formula	resistivity (measured) [μΩ cm]
Mn (I-43m, α (A12), approximate)	140
W	6.4
Hf (contains 0.7% Zr, 273 K)	32
Sb (conductivity, 273 K)	38